Experimental results

Experiments find that Na0.71Ca0.29Al1.29Si2.71O8 (plagioclase, displacement along [100], along [011]) has a transverse speed of sound of 3.29 km/s.

Experiment gives Cr (cubic, 0 K) a transverse speed of sound of 4.076 km/s.

Experiments find that Mg2SiO4 (isotropic average, from elastic constants, 700 K) has a transverse speed of sound of 4.89 km/s.

Experiment gives CaCO3 (Pnma, aragonite) a transverse speed of sound of 3.65 km/s.

Experiments find that MgO (isotropic average from single-crystal moduli, 1800 K) has a transverse speed of sound of 5.31 km/s.

Experiment gives RbF (Fm-3m, polycrystal, rock salt) a transverse speed of sound of 1.82 km/s.

Experiments find that ZnO (hexagonal, polarised along [001], along [100], 293 K) has a transverse speed of sound of 2.735 km/s.

Experiment gives Si (Fd-3m, diamond, slow shear mode TA1, along [110]) a transverse speed of sound of 4.67 km/s.

Experiments find that CaMgSi2O6 (diopside, displacement along [1-10], along [110]) has a transverse speed of sound of 3.94 km/s.

Experiments find that LiCl (Fm-3m, rock salt, Hill average of single-crystal constants, 295 K) has a transverse speed of sound of 3.052 km/s.

Experiments find that Si (approximate) has a transverse speed of sound of 5.84 km/s.

Experiments find that TeO2 (paratellurite, along [110]) has a transverse speed of sound of 0.617 km/s.

Experiments find that NaCl (halite, isotropic average from elastic moduli, 298 K) has a transverse speed of sound of 2.58 km/s.

Experiment gives LiH (polycrystal, 7Li isotope, Voigt average of single-crystal constants, 298 K) a transverse speed of sound of 6.83 km/s.

Experiment gives Sm (293 K) a transverse speed of sound of 1.618 km/s.

Experiments find that LiNbO3 (3m, along [001]) has a transverse speed of sound of 3.59 km/s.

Experiments find that Pb0.05Sn0.95Te (Fm-3m, NaCl type, polarised along [1-10], along [110], 298 K) has a transverse speed of sound of 2.79 km/s.

Experiment gives ZnSnAs2 a transverse speed of sound of 2.49 km/s.

Experiment gives K (293 K) a transverse speed of sound of 1.22 km/s.

Experiments find that NbO2 (tetragonal, Hill average from single-crystal constants, 296 K) has a transverse speed of sound of 4.041 km/s.

Experiments find that SrF2 (Fm-3m, polycrystal, fluorite) has a transverse speed of sound of 2.84 km/s.

Experiments find that KAlSi3O8 (microcline, fastest shear wave, along [011]) has a transverse speed of sound of 4.96 km/s.

Experiments find that Na0.47Ca0.53Al1.53Si2.47O8 (plagioclase, displacement along [1-10], along [110]) has a transverse speed of sound of 3.84 km/s.

Experiment gives Pb (along [111], 293 K) a transverse speed of sound of 0.8 km/s.